Measured properties

Experiments find that GaS (β, indirect) has a band gap of 2.5 eV.
Experiments find that LaF3 has a band gap of 9.7 eV.
Experiments find that AlSb (indirect, conduction minimum near X) has a band gap of 1.6 eV.
Experiments find that AlAs (indirect, 0 K) has a band gap of 2.22 eV.
Experiments find that Sr2Nb2O7 (powder) has a band gap of 4.0 eV.
Experiments find that GaSb (F-43m, zincblende, extrapolated to 0 K, electrical measurements, 0 K) has a band gap of 0.82 eV.
Experiments find that SrTiO3 (rounded value quoted jointly for TiO2 and SrTiO3) has a band gap of 3.0 eV.
Experiment gives Cu2O (direct, lowest (yellow) interband transition) a band gap of 2.2 eV.
Experiments find that CdTe (film, MOCVD grown, 298 K) has a band gap of 1.49 eV.
Experiments find that CuGa0.75In0.25Se2 has a band gap of 1.46 eV.
Experiments find that HgI2 (film, polycrystalline) has a band gap of 2.1 eV.
Experiment gives GaP (zincblende, indirect, optical measurement, 295 K) a band gap of 2.26 eV.
Experiments find that HfO2 (film, upper of two thresholds, film likely of mixed phases, photoconductivity threshold, 298 K) has a band gap of 5.9 eV.
Experiments find that Ce3Pt3Sb4 has a band gap of 0.08 eV.
Experiment gives InP (direct, approximate) a band gap of 1.35 eV.
Experiments find that C (Fd-3m, diamond, indirect, low temperature) has a band gap of 5.4 eV.
Experiments find that CsCdGdSe3 ((010) face) has a band gap of 2.6 eV.
Experiment gives ZrI2 (β (WTe2 type), approximate, electrical) a band gap of 0.1 eV.
Experiment gives C (amorphous, film, diamond-like carbon, magnetron sputtered at 1000 W) a band gap of 1.63 eV.
Experiment gives Sn20.5As22I8 (298 K) a band gap of 0.45 eV.
Experiments find that ZnO (P63mc, wurtzite, direct, 298 K) has a band gap of 3.3 eV.
Experiment gives GaN (cubic) a band gap of 3.3 eV.
Experiment gives Mg3As2 (cubic) a band gap of 2.6 eV.
Experiments find that HgIn2Te4 (I-42m, defect stannite, direct, E perpendicular to c, electroreflectance, 300 K) has a band gap of 0.9 eV.
Experiments find that CdSe (direct, 0 K) has a band gap of 1.83 eV.
Experiment gives Pb0.8Sn0.2Te (p-type, near-surface region, from extrapolation of capacitance curve, electrolyte capacitance-voltage, 300 K) a band gap of 0.21 eV.
Experiment gives AlAs (300 K) a band gap of 2.17 eV.
Experiments find that CdS (P63mc, wurtzite, direct, 4 K) has a band gap of 2.58 eV.
Experiments find that Na2CdSn2Se6 (orthorhombic) has a band gap of 2.16 eV.
Experiments find that InSb (approximate value) has a band gap of 0.18 eV.
Experiment gives In0.66Ga0.34As a band gap of 0.6 eV.
Experiments find that GaAs (F-43m, zinc blende, conduction band minimum at Gamma, 300 K) has a band gap of 1.43 eV.